- V2O3 (monoclinic, antiferromagnetic phase, for V): ordered moment (experimental) 1.25 μB
- DyFe3(BO3)4 (low temperature, for Fe): ordered moment (experimental) 4.5 μB
- NdRh2Zn20 (Fd-3m, powder, for Nd): ordered moment (experimental) 1.39 μB
- Mn0.33NbS2 (P6322, for Mn, 4.2 K): ordered moment (experimental) 4 μB